composition	density (experimental) [kg/m³]
CaO	3320